Measured properties

In the laboratory, Ho2BC3 (powder, I-centered tetragonal, arc-melted, high-temperature modification) shows a unit cell of a = 3.56 Å, c = 12.46 Å.

In the laboratory, Sr2Nb5O9 (P4/mmm) shows a unit cell of a = 4.14 Å, c = 12.04 Å.

According to lab measurements, MoO2 (distorted rutile, rutile-type subcell of distorted structure) has a unit cell of a = 4.86 Å, c = 2.79 Å.

In the laboratory, KNp2(PO4)3 (powder, NZP type (β), rhombohedral) shows a unit cell of a = 9.08 Å, c = 25.14 Å.

According to lab measurements, Ba(Co0.5Mo0.5)O3 has a unit cell of a = 4.04 Å.

In the laboratory, Sr(Ga0.5Sb0.5)O3 (tetragonal perovskite) shows a unit cell of a = 7.84 Å, c = 7.91 Å.

According to lab measurements, Sn12Sb2Te15 (cubic, quenched metastable high-temperature phase) has a unit cell of a = 6.28 Å.

According to lab measurements, Cu2FeGeSe4 (tetragonal) has a unit cell of a = 5.59 Å.

In the laboratory, OsSi2 (β-FeSi2 type) shows a unit cell of a = 10.15 Å, b = 8.12 Å, c = 8.22 Å.

According to lab measurements, Ag2Sr3Ge2S8 (cubic) has a unit cell of a = 14.13 Å.

According to lab measurements, PdTi2 (I4/mmm, C11b) has a unit cell of a = 3.1 Å, c = 10.1 Å.

According to lab measurements, MgSiF6(H2O)6 (R-3, I6_1 type) has a unit cell of a = 9.58 Å, c = 9.91 Å.